Experimental results

Researchers measured NaAlSi3O8 (low albite, triclinic; x2 parallel to b, x1 perpendicular to b and c) and found that its elastic constant C36 is -9.8 GPa.